Experimental results

compound & method & elastic constant C33 [GPa] \\
\hline
SiO2 (α-quartz, adiabatic, constant electric field, 298 K) & experiment & 105.75 \\
C (graphite, highly oriented pyrolytic graphite) & experiment & 35 \\
LiIO3 (α) & experiment & 55.9 \\
Ti (P63/mmc, α, hexagonal close-packed, adiabatic, 298 K) & experiment & 180.7 \\
KAl3Si3O10(OH)2 (muscovite) & experiment & 54.9 \\
Mg0.94Fe0.06SiO3 (orthorhombic pyroxene, 298 K) & experiment & 193.9 \\
Al2O3 (R-3c, α, 300 K) & experiment & 499.11 \\
Mg0.84Fe0.16SiO3 (orthorhombic (bronzite)) & experiment & 206 \\
TeO2 & experiment & 105.1 \\
BaTiO3 (ceramic, poled ceramic, 3 along poling axis) & experiment & 146 \\
SiO2 (α-quartz, just below alpha-beta transition, 843 K) & experiment & 79.9 \\
MgSiO3 (orthorhombic perovskite, 298 K) & experiment & 435 \\
PbMg0.2367Nb0.4733Ti0.29O3 (constant field, poled crystal) & experiment & 108 \\
Ba0.4Na0.2NbO3 (orthorhombic mm2) & experiment & 135 \\
Zn (hexagonal, adiabatic, 298 K) & experiment & 61 \\
Sn & experiment & 96 \\
Mg1.826Fe0.162SiO4 (olivine, 298 K) & experiment & 232 \\
Na0.396K0.005Mg0.537Ca0.550Fe0.072Cr0.022Ti0.007Mn0.001Al0.433Si1.971O6 (omphacite, hydrous, ~710 ppm water, 298 K) & experiment & 249.6 \\
Te (trigonal, 298 K) & experiment & 71.7 \\
SrSO4 (celestite, 298 K) & experiment & 129 \\
H2O (hexagonal ice, 268 K) & experiment & 15 \\
Al0.85Sc0.15N (film, c-textured film) & experiment & 270 \\
H2 (solid, 4.2 K) & experiment & 0.51 \\
ZnO (bulk) & experiment & 210.6 \\
H2O (ice) & experiment & 14.28 \\
CdSe (298 K) & experiment & 84.51 \\
Mn2SiO4 (300 K) & experiment & 206.7 \\
SrMoO4 (tetragonal) & experiment & 104.2 \\
Zn (hexagonal, adiabatic, 670 K) & experiment & 56.61 \\
CaCO3 (R-3c, calcite, 423 K) & experiment & 83.74 \\
Al6Si2O13 (mullite) & experiment & 352.1 \\
Zr (P63/mmc, hcp, 673 K) & experiment & 152.6 \\